{"formula": "Pr (N3, for Pr)", "source": "measured", "core-level binding energy [eV]": 218}
{"formula": "Te (approximate, for Te)", "source": "measured", "core-level binding energy [eV]": 573}
{"formula": "Th (4p1/2, for Th)", "source": "measured", "core-level binding energy [eV]": 1168}
{"formula": "YBa2Cu3O7 (powder, 3d3/2, surface contaminated, for Ba)", "source": "measured", "core-level binding energy [eV]": 794.6}